- Se (hexagonal, bulk): optical gap (experimental) 1.8 eV
- AlN (P63mc, wurtzite, absorption edge kink, E parallel to c, possibly excitonic, optical absorption, along c, 298 K): optical gap (experimental) 5.74 eV
- Be0.1Al0.9B12 (tetragonal, related to α-AlB12, composition approximate, optical absorption, 300 K): optical gap (experimental) 2.12 eV
- NiO (film, direct, Al-doped, 6.7 at.% Al, annealed 400 C, transmittance Tauc plot): optical gap (experimental) 3.66 eV
- Pb3O4 (powder, absorption edge, coincides with photoconductance maximum, 291 K): optical gap (experimental) 2.1 eV
- Si (amorphous, film, hydrogenated a-Si:H, glow-discharge deposited at 200 C): optical gap (experimental) 1.62 eV
- NaTaO3 (powder, 6.35 mol% Cr-doped, hydrothermal): optical gap (experimental) 3.28 eV
- Pb0.96Mg0.04Te (Fm-3m, rock salt, PbTe alloyed with 4% MgTe, at solubility limit, infrared absorption): optical gap (experimental) 0.38 eV
- SiC (P63mc, 2H (wurtzite), indirect, exciton bandgap (exciton binding energy not added), optical absorption, 4.2 K): optical gap (experimental) 3.33 eV
- C (diamond, 300 K): optical gap (experimental) 5.48 eV
- Ge2Sb2Te5 (hexagonal, indirect, r = 2, approximate, Tauc plot): optical gap (experimental) 0.5 eV
- Ba0.7Sr0.3TiO3 (film, direct, 10.8 nm mean grain size, annealed at 750 C, on SiO2/Si, Tauc plot): optical gap (experimental) 3.98 eV
- Si (amorphous, film, hydrogenated and fluorinated a-Si:H,F, bulk-film value): optical gap (experimental) 1.7 eV
- In2S3 (film, direct, Se-doped, Se ratio 0.04, Tauc plot, 298 K): optical gap (experimental) 1.93 eV
- ZnSe (approximate one-photon absorption edge): optical gap (experimental) 2.6 eV
- Ga2O3 (C2/m, β, E parallel to a*, Mg-doped, (010) plane, polarized transmittance, along a*, 298 K): optical gap (experimental) 4.57 eV